Tl0.6LaSrCu1.4O5 (P4/mmm, ceramic, TlBa2CuO5 type, onset, nominal composition, minor second phase) by measurement -> superconducting temperature 40 K
Nb3Ge (film, A15, sputtered) by measurement -> superconducting temperature 23 K
YBa2Cu3O7 (before irradiation, slightly oxygen-deficient (O7-δ)) by measurement -> superconducting temperature 93.5 K
Ir4Sc5Si10 (Co4Sc5Si10 type (tP38)) by measurement -> superconducting temperature 8.46 K
K3C60 (cubic) by measurement -> superconducting temperature 19.3 K
YBa2Cu3O7 (Pmmm, orthorhombic defect perovskite, approximate, annealed in oxygen at 400-500 C) by measurement -> superconducting temperature 90 K
HgBa2Ca3Cu4O10 (maximum value) by measurement -> superconducting temperature 126 K
(Mo0.6Ru0.4)90B10 (amorphous) by measurement -> superconducting temperature 7.15 K
HoFeAsO0.9F0.1 (P4/nmm, ZrCuSiAs type, F content approximate) by measurement -> superconducting temperature 36 K
Bi2Sr2CaCu2O8 (film, zero-resistance) by measurement -> superconducting temperature 80 K
Er1.2Mo6Se8 (Chevrel phase, rhombohedral) by measurement -> superconducting temperature 6.2 K
(Mo0.6Ru0.4)76B24 (amorphous) by measurement -> superconducting temperature 5.05 K
MgB2 (maximum reported) by measurement -> superconducting temperature 40 K
Hf0.025Re0.975 (P63/mmc, A3) by measurement -> superconducting temperature 7.3 K
CdHg (tetragonal) by measurement -> superconducting temperature 2.15 K
BSr2Ca4Cu5O13 (B-1245, highest reported, optimized doping, nominal oxygen content) by measurement -> superconducting temperature 85 K